Experiments find that Fe2.625Cr0.375Al0.5Si0.5 (relative to alpha-Fe; Fe with 4 Fe nearest neighbours (A,C site), for Fe, 298 K) has an isomer shift of 0.199 mm/s.
Experiment gives Pd (dilute Fe impurity in the host metal, relative to alpha-Fe, for Fe) an isomer shift of 0.177 mm/s.
Experiments find that MnTe2 (against ZnTe source, for Te, 77 K) has an isomer shift of 0 mm/s.
Experiment gives Fe2F5(H2O)2 (relative to iron metal; Fe(II) site, Fe(H2O)2F4, for Fe, 295 K) an isomer shift of 1.34 mm/s.
Experiment gives NpCl3 (relative to NpO2, for Np, 4.2 K) an isomer shift of 41 mm/s.
Experiment gives YSr2Cu2.78Fe0.01(SO4)0.21O7 (Pmmm, polycrystal, vs metallic Fe at RT; species C, quasi-octahedral Cu(2) site, for Fe, 298 K) an isomer shift of 0.16 mm/s.
Experiment gives Dy2Fe23B3 (relative to alpha-Fe, 24d site, sample listed as amorphous, for Fe, 298 K) an isomer shift of 0.094 mm/s.
Experiment gives Fe0.861Mn0.139 (polycrystal, bcc, relative to alpha-Fe; Fe with 2 or more Mn nearest neighbours, for Fe, 298 K) an isomer shift of -0.014 mm/s.
Experiment gives Ca1.5GdTh0.5ZrFe4O12 (Ia-3d, cubic garnet, relative to alpha-Fe, tetrahedral T site, for Fe) an isomer shift of 0.193 mm/s.
Experiment gives Fe2.9Sn0.1O4 (powder, against Fe; paramagnetic A-site Fe2+ doublet, for Fe, 300 K) an isomer shift of 0.83 mm/s.
Experiment gives ZnFe2O4 (Fd-3m, ceramic, franklinite (spinel), relative to alpha-Fe; precipitates in sintered ZnO, 3% Fe, for Fe, 298 K) an isomer shift of 0.4 mm/s.
Experiments find that Mg0.75Mn0.5Fe1.75O4 (against Co57 in Pt source, for Fe, 77 K) has an isomer shift of 0.1 mm/s.
Experiment gives FeOOH (α, relative to sodium nitroprusside, for Fe, 300 K) an isomer shift of 0.7 mm/s.
Experiment gives Fe0.828Ni0.172 (α2 martensite, relative to α-Fe at 295 K; phase in Bilibino meteorite, for Fe, 295 K) an isomer shift of 0.043 mm/s.
Experiments find that Cs2(AuI2)(AuBr4) (powder, Au(I) site; reference stated as -1.276 mm/s shift relative to alpha-Fe, for Au, 16 K) has an isomer shift of 0.39 mm/s.
Experiment gives Yb5Fe2B6 (vs alpha-Fe, Fe2 on R 3a site, for Fe, 80 K) an isomer shift of 0.58 mm/s.
Experiments find that (Ca0.98Na0.03)(Mg0.68Al0.16Fe0.10Ti0.04)(Si1.77Al0.23)O6 (C2/c, powder, diopside, Fe2+, against alpha-Fe, for Fe, 470 K) has an isomer shift of 1.05 mm/s.
Experiments find that FeNb0.5W0.5O4 (Fe2+ doublet, relative to Rh matrix, for Fe, 300 K) has an isomer shift of 0.9 mm/s.
Experiments find that Mg2Sn (centre shift relative to SnO2 (BaSnO3), for Sn) has an isomer shift of 1.82 mm/s.
Experiment gives Fe3B7O13Br (powder, boracite, site C, against Rh(57Co) source at 4.2 K, for Fe, 4.2 K) an isomer shift of 1.03 mm/s.
Experiments find that K2TeO4 (against 125I/Cu, for Te, 78 K) has an isomer shift of -0.98 mm/s.
Experiment gives FeCl3(H2O)6 (against metallic iron, for Fe, 78 K) an isomer shift of 0.53 mm/s.
Experiment gives Li0.5Cr1.25Fe1.25O4 (ceramic, spinel, against alpha-Fe, tetrahedral A site, for Fe, 77 K) an isomer shift of 0.38 mm/s.
Experiment gives EuSi2 (against Eu2O3, for Eu, 83 K) an isomer shift of -10.6 mm/s.
Experiments find that Eu2FeNbO7 (powder, distorted pyrochlore, relative to alpha-Fe; magnetic sextet, one of three Fe sites, for Fe, 298 K) has an isomer shift of 0.35 mm/s.
Experiments find that ICl (relative to ZnTe source, for I) has an isomer shift of 1.73 mm/s.
Experiment gives CoFeF5(H2O)2 (powder, inverse weberite, Fe3+ site, relative to metallic iron at 300 K, for Fe) an isomer shift of 0.45 mm/s.
Experiments find that Fe9O3(Si6O17)(OH)5 (P21/c, deerite, vs alpha-Fe; Fe2+ doublet with splitting 2.79; natural sample, minor Mg, Al, for Fe, 77 K) has an isomer shift of 1.34 mm/s.
Experiments find that SnCl2(H2O)2 (relative to SnO2, for Sn) has an isomer shift of 3.72 mm/s.
Experiment gives K2OsCl5N (69.6 keV line of 189Os, relative to 189Ir metal source, for Os) an isomer shift of 0.006 mm/s.
Experiment gives CaLaBaCu2.79Fe0.21O7 (P4/mmm, relative to metallic Fe at RT; doublet A, Fe at Cu(1) chain site, fourfold oxygen coordination, for Fe, 298 K) an isomer shift of 0.122 mm/s.
Experiment gives Gd2O3 (cubic, 8b site, relative to 155Eu/154SmPd3 source at 12 K, for Gd, 12 K) an isomer shift of 0.51 mm/s.